Reported measurements

Experiment gives K0.95Li0.05Ta0.38Nb0.62O3 (298 K) a spontaneous polarisation of 12 μC/cm².
Experiments find that BiFeO3 (R3c, R3c rhombohedral perovskite, remanent, approximate, pseudocubic direction, along [111]) has a spontaneous polarisation of 100 μC/cm².
Experiment gives Pb(Fe0.5Ta0.5)O3 (perovskite, may be a minimum value from hysteresis loops, 103 K) a spontaneous polarisation of 28 μC/cm².
Experiments find that KNbO3 (at the Curie point) has a spontaneous polarisation of 26 μC/cm².
Experiments find that Fe3O4 (film, magnetite, low temperature, charge-ordered state) has a spontaneous polarisation of 12 μC/cm².
Experiments find that Ba4Na2Nb10O30 (298 K) has a spontaneous polarisation of 40 μC/cm².
Experiment gives LiNbO3 (R3c, congruent composition, along c) a spontaneous polarisation of 71 μC/cm².
Experiment gives LiNH4SO4 a spontaneous polarisation of 0.5 μC/cm².
Experiment gives Zn0.9Li0.1O (ceramic, wurtzite, partly oriented ceramic, sample-dependent, not corrected for orientation, 10 Hz, 298 K) a spontaneous polarisation of 0.59 μC/cm².
Experiment gives PbIn0.135Mg0.1367Nb0.4083Ti0.32O3 (rhombohedral, remanent, single-domain state, along [111], 298 K) a spontaneous polarisation of 48 μC/cm².
Experiment gives YbMnO3 a spontaneous polarisation of 5.6 μC/cm².
Experiments find that Sr4NaLiNb10O30 (along c, 298 K) has a spontaneous polarisation of 18 μC/cm².